As measured, Cr3P (incongruent) is found to have a melting point of 1510 °C.
As measured, HgTeO3 is found to have a melting point of 510 °C.